{"formula": "Si (charge transition V2(-) to V2(0), for divacancy)", "source": "experimental", "defect level below the conduction band [eV]": 0.41}
{"formula": "Si (acceptor, VOH(0/-), H-implanted, for vacancy-oxygen-hydrogen complex (VOH))", "source": "experimental", "defect level below the conduction band [eV]": 0.32}
{"formula": "Ge (donor, optical ionization energy, for P, 4.2 K)", "source": "experimental", "defect level below the conduction band [eV]": 0.0128}
{"formula": "Si (donor 0/+, interstitial, for Mn)", "source": "experimental", "defect level below the conduction band [eV]": 0.42}
{"formula": "Si (donor, for Ag)", "source": "experimental", "defect level below the conduction band [eV]": 0.79}
{"formula": "Si (acceptor, -/0 transition, for divacancy)", "source": "experimental", "defect level below the conduction band [eV]": 0.42}
{"formula": "Si (acceptor, -/0, interstitial, for V)", "source": "experimental", "defect level below the conduction band [eV]": 0.16}
{"formula": "Si (acceptor, (-/0), for FeVO complex (iron-vacancy-oxygen))", "source": "experimental", "defect level below the conduction band [eV]": 0.36}